Laboratory data

| composition | band gap [eV], measured |
|---|---|
| InSb (direct, optical absorption edge, 80 K) | 0.2 |
| Cu3SbS3 (film, sulfurised sputtered Cu-Sb precursor, predominant phase) | 1.8 |
| CuScO2 (film, p-type) | 3.5 |
| AlSb (approximate value) | 1.6 |